Values from experiment

## ZrO2 (monoclinic)
Measured results
density: 5.68 g/cm³

## UB12 (Fm-3m, powder, UB12 type, X-ray density)
Measured results
density: 5.855 g/cm³

## TiN (ceramic, true specific gravity)
Measured results
density: 5.4 g/cm³

## SrFe12O19 (P63/mmc, magnetoplumbite (M-type), theoretical density from cell dimensions, 298 K)
Measured results
density: 5.11 g/cm³

## IrSb3 (Im-3, 300 K)
Measured results
density: 9.32 g/cm³

## NbSe2 (hexagonal, high-temperature form)
Measured results
density: 6.46 g/cm³

## Ga7Ge3Te11 (orthorhombic, calculated from X-ray cell)
Measured results
density: 5.733 g/cm³

## Mg6Fe2(OH)16CO3(H2O)4 (pyroaurite)
Measured results
density: 2.12 g/cm³

## Sr(Mg0.33Nb0.67)O3 (perovskite-type)
Measured results
density: 5.295 g/cm³

## Ag3AsO4 (cubic, 298 K)
Measured results
density: 6.657 g/cm³

## BN (F-43m, zinc blende, calculated from X-ray data)
Measured results
density: 3.48 g/cm³

## Na3AlF6 (P21/c, α, cryolite)
Measured results
density: 2.97 g/cm³

## Li2SeO4(H2O) (298 K)
Measured results
density: 2.56 g/cm³

## Na2Si2O5 (high-temperature form)
Measured results
density: 2.47 g/cm³

## CuAlO2
Measured results
density: 5.104 g/cm³

## La2S3 (γ)
Measured results
density: 4.98 g/cm³